Reported measurements

composition, source, static permittivity
"Na0.49K0.49Ba0.02Nb0.98Sn0.0004Ti0.0196O3 (ceramic, 92.2% dense)", experimental, 365
"ZrO2 (film, capacitor film, approximate)", experimental, 11.5
"Ba2Ti9O20 (ceramic, at 4.0 GHz)", experimental, 40
"KCl (Fm-3m, rock-salt, 80 K)", experimental, 4.59
"ZnS (P63mc, α, wurtzite, unclamped, in the basal plane)", experimental, 8.7
"BaTiO3 (amorphous, film)", experimental, 14
"BaTiO3 (ceramic, hot-pressed, sub-micron grain size)", experimental, 3000
"AlN (ceramic, sintered substrate)", experimental, 8.9
"NiSnO3 (ceramic, at 1 MHz, high dielectric loss, 293 K)", experimental, 10
"TiO2 (P42/mnm, rutile, at 100 kHz, along c, 298 K)", experimental, 170
"CoNb2O6 (5 to 500 kHz, along c, 298 K)", experimental, 33
"ZnCO3 (smithsonite, along c, 298 K)", experimental, 9.4
"ZrTiO4 (ceramic, quenched (high) form)", experimental, 45.8
"LiTaO3 (constant stress, along c)", experimental, 44
MnCO3 (rhodochrosite), experimental, 6.8
CaF2 (at 170 GHz), experimental, 6.9